Experimental results

Experiment gives Ho0.4Gd0.6Al2 (in a field of 19 kOe) a Curie temperature of 114 K.

Experiments find that CrTe (2D thin layers) has a Curie temperature of 350 K.

Experiments find that Ni2MnGa0.88Cu0.12 has a Curie temperature of 345 K.

Experiments find that Sm0.55Sr0.45MnO3 (ferromagnetic clusters; grown and cooled in oxygen) has a Curie temperature of 134 K.

Experiment gives MnFe2O4 a Curie temperature of 593 K.

Experiments find that LiMg0.5Mn1.5O4 has a Curie temperature of 38 K.

Experiments find that Th6Mn23H30 (approximate value, hydrogen content approximate) has a Curie temperature of 329 K.

Experiment gives NpNiSi2 (in 0.05 T field) a Curie temperature of 51.5 K.

Experiments find that SmCo4BH has a Curie temperature of 298 K.

Experiment gives Fe3O4 a Curie temperature of 858 K.

Experiments find that Ni0.5Zn0.5Fe2O4 (Fd-3m, spinel, bulk, before ball milling; ferrimagnetic Néel temperature) has a Curie temperature of 538 K.

Experiment gives Y2Fe14B (tetragonal) a Curie temperature of 571 K.

Experiments find that Fe40Ni40Si13B7 (amorphous, scaling fit to mean hyperfine field, polynomial field distribution) has a Curie temperature of 508.7 K.

Experiments find that Zn0.99Cu0.01O (film, p-type) has a Curie temperature of 390 K.

Experiment gives CuNi0.5Mn1.5O4 a Curie temperature of 150 K.

Experiment gives Pd2MnSn (Heusler) a Curie temperature of 189 K.